NbN (298 K) | measured | standard entropy 34.52 J/(mol K)
NaO2 (298 K) | measured | standard entropy 115.97 J/(mol K)
CuSO4 (298 K) | measured | standard entropy 113 J/(mol K)
CuFeS2 (tetragonal, 298 K) | measured | standard entropy 125 J/(mol K)
BaMoO4 (tetragonal, 298 K) | measured | standard entropy 146.9 J/(mol K)
Gd (298 K) | measured | standard entropy 68.07 J/(mol K)
Th (α, cubic, 298.15 K) | measured | standard entropy 53.387 J/(mol K)
Ca(OH)2 (trigonal) | measured | standard entropy 83 J/(mol K)
MgI2 (298 K) | measured | standard entropy 129.8 J/(mol K)
ZnSe (α, 298.15 K) | measured | standard entropy 68.1 J/(mol K)
V3O5 (298 K) | measured | standard entropy 163 J/(mol K)
Na3VO4 (298 K) | measured | standard entropy 189.5 J/(mol K)